Measured properties

Researchers measured SiO2 (amorphous, fused silica, 293 K) and found that its static permittivity is 3.75. When Al2O3 (ceramic, at 912 MHz, sintered, density 3.85 g/cm3, 295 K) is measured, the static permittivity is 9.05. When AgBr (at 2 MHz) is measured, the static permittivity is 13.1. Researchers measured Zn1.5Ti0.333Zr0.167FeO4 (α) and found that its static permittivity is 40. When GaAs is measured, the static permittivity is 12.53. Researchers measured SrTiO3 (bulk value at 1 kHz, 298 K) and found that its static permittivity is 300. Researchers measured Ta2O5 (film, anodic oxide) and found that its static permittivity is 27. Researchers measured (Pb0.855Nd0.11)(Ti0.94Mn0.02In0.04)O3 (ceramic, perovskite, poled ceramic, along poling axis, constant stress, along c, 298 K) and found that its static permittivity is 248. Researchers measured LiGaO2 (orthorhombic, unclamped, along z) and found that its static permittivity is 8.78. When BeO (ceramic, 98% BeO) is measured, the static permittivity is 6.3. When Lu2O3 (Ia-3, film, bixbyite) is measured, the static permittivity is 12. Researchers measured Bi12TiO20 (sillenite, 298 K) and found that its static permittivity is 52. When (NH4)2Mn(SO4)2(H2O)6 (monoclinic, long-wavelength limit) is measured, the static permittivity is 5.91. Researchers measured ZnO and found that its static permittivity is 8.7. Researchers measured ErAlO3 (at 10 GHz) and found that its static permittivity is 17. Researchers measured NaClO3 (P213, NaClO3 structure, 298 K) and found that its static permittivity is 5.8.